Experimental results

AlN (ceramic) | measured | Young's modulus 274 GPa
Ba0.05Yb0.2Co4Sb12 (skutterudite, n-type) | measured | Young's modulus 136 GPa
Al2O3 (ceramic, density 3.8 g/cm3, 293 K) | measured | Young's modulus 350 GPa
ZnS (polycrystal, CVD standard grade, mixed cubic and hexagonal) | measured | Young's modulus 74 GPa
Ti (α (hcp), along c, 298 K) | measured | Young's modulus 145 GPa
Mo (polycrystal, wire or filament) | measured | Young's modulus 358 GPa
NiTi (polycrystal, austenite, rolled 100 um plate, annealed at 823 K, measured near Af, 337 K) | measured | Young's modulus 53 GPa
C (Fd-3m, ceramic, diamond, sintered) | measured | Young's modulus 900 GPa
Al (fcc) | measured | Young's modulus 70.5 GPa
Ta (polycrystal, annealed sheet) | measured | Young's modulus 186 GPa
Fe (polycrystal, α) | measured | Young's modulus 209 GPa
Re (close-packed hexagonal, 293 K) | measured | Young's modulus 460 GPa
SiO2 (amorphous, optical fibre glass) | measured | Young's modulus 72.1 GPa
AlB2 | measured | Young's modulus 412 GPa
Mg (P63/mmc, polycrystal, hcp) | measured | Young's modulus 44.63 GPa
Ni (whisker, along its axis) | measured | Young's modulus 210 GPa